Laboratory data

Q: What density has been measured for Ag1.1Hg0.9 (P63/mmc, schachnerite, calculated from X-ray cell)?
A: 13.4 g/cm³.

Q: What density has been measured for Nd2Te3 (orthorhombic)?
A: 6.94 g/cm³.

Q: What density has been measured for Li2Mo3O10(H2O)5.7 (directly measured density)?
A: 2.56 g/cm³.

Q: What density has been measured for In4(P2S6)3 (monoclinic, low-temperature)?
A: 3.24 g/cm³.

Task: give the experimental result for Ta2C (hexagonal close-packed).
Answer: density 15.22 g/cm³

Task: give the experimental result for VI3 (rhombohedral).
Answer: density 5.21 g/cm³

Q: What density has been measured for Fe0.884S (pyrrhotite, natural crystal, initial density of shock sample)?
A: 4.612 g/cm³.

Task: give the experimental result for ZnSiO3 (amorphous, glass).
Answer: density 3.86 g/cm³

Task: give the experimental result for Li (293 K).
Answer: density 0.535 g/cm³

Task: give the experimental result for GdCl3(H2O)6.
Answer: density 2.42 g/cm³

Q: What density has been measured for Pd2SnCu (Pmmm, cabriite, X-ray density)?
A: 10.73 g/cm³.

Q: What density has been measured for CrO2 (powder)?
A: 4.8 g/cm³.

Task: give the experimental result for Tb (hexagonal).
Answer: density 8.2294 g/cm³

Task: give the experimental result for BaI2 (298 K).
Answer: density 5.1 g/cm³

Task: give the experimental result for Ga4S5 (293 K).
Answer: density 3.82 g/cm³

Task: give the experimental result for LaF3 (hexagonal).
Answer: density 5.93 g/cm³